Reported measurements

Li0.38Zn0.2Ni0.04Fe2.38O4 (Fd-3m, spinel, octahedral B site, for Fe) | experimental | hyperfine field 40.8 T
Cu0.5Co0.5Fe1.95Gd0.05O4 (powder, spinel, A (tetrahedral) site, for Fe, 298 K) | experimental | hyperfine field 48.09 T
DyCo3FeB (6i2 site, for Fe, 85 K) | experimental | hyperfine field 15.3 T
Fe2O3 (powder, α (hematite), residual phase in ZnO+5 at.% Fe2O3 ball-milled 16 h, for Fe, 298 K) | experimental | hyperfine field 51.3 T
Tb2Sn2O7 (pyrochlore, for Tb) | experimental | hyperfine field 180 T
Fe3O4 (magnetite, octahedral Fe2.5+ site, in copper slag, for Fe) | experimental | hyperfine field 45.1 T
Fe3O4 (magnetite, octahedral site, stoichiometric, for Fe) | experimental | hyperfine field 46 T
Co0.04Fe2.96O4 (Fd-3m, spinel, A site, approximate, for Fe, 300 K) | experimental | hyperfine field 48.9 T
CoO (dilute Fe3+ impurity from Co-57 decay, low temperature, for Fe) | experimental | hyperfine field 56 T
Fe2.25Mn0.75Si (powder, A,C sites, one of five components, for Fe, 4.2 K) | experimental | hyperfine field 6.2 T
EuFe4P12 (Im-3, filled skutterudite, low-temperature saturation value, for Eu) | experimental | hyperfine field 67 T
BaFe12O19 (ceramic, M-type hexaferrite, 2a octahedral site, for Fe) | experimental | hyperfine field 50.79 T
HgCr2Se4 (dilute 111In(111Cd) probe at B-site (Cr site), 90/180 degree geometry, for Cd, 77 K) | experimental | hyperfine field 23.3 T
Eu3Fe5O12 (polycrystal, garnet, instantaneous field at dilute Sm-152 from Eu-152 decay, not the average, for Sm, 298 K) | experimental | hyperfine field 470 T
Fe (dilute impurity in iron host, for Mn) | experimental | hyperfine field 22.8 T
Fe (dilute impurity in iron host, for Zn) | experimental | hyperfine field 19.1 T